Reported measurements

Experiments find that Cu5FeS4 (bornite, visible light) has a reflectance of 22 %.
Experiments find that Pb6Sn2FeSb2S14 (at 656 nm, potosiite, R1, minimum of bireflectance) has a reflectance of 33.9 %.
Experiments find that Ni (at 9540 nm) has a reflectance of 98 %.
Experiments find that Fe2TiO5 (pseudobrookite, visible light) has a reflectance of 15 %.
Experiment gives InP (at 351 nm) a reflectance of 40 %.
Experiment gives NH4Cl (at 83000 nm, solid, residual-ray band) a reflectance of 32.3 %.
Experiments find that Al (at 1060 nm, mainly polished surfaces, 298 K) has a reflectance of 94 %.
Experiment gives As4S (at 700 nm, duranusite, R2, higher of two polarisations) a reflectance of 29 %.
Experiments find that Pd4Sb3 (at 470 nm, ungavaite, R1, in air) has a reflectance of 50.2 %.
Experiment gives V7S8 (P3221, at 589 nm, eliopoulosite, natural mineral, ordinary ray, in the basal plane) a reflectance of 40 %.
Experiment gives Ag0.75Al0.25 (film, at 255 nm, β, 298 K) a reflectance of 41.9 %.
Experiments find that CuSe (at 546 nm, klockmannite, in the basal plane) has a reflectance of 11.9 %.
Experiment gives Al (film, at 300 nm) a reflectance of 92.1 %.
Experiments find that Al (at 305 nm, mainly polished surfaces, 298 K) has a reflectance of 86 %.
Experiments find that SnO2 (at 1000 nm, cassiterite, mean over natural grains, unpolarised light) has a reflectance of 11.2 %.
Experiments find that CdS (greenockite, in air, visible light, rounded) has a reflectance of 20 %.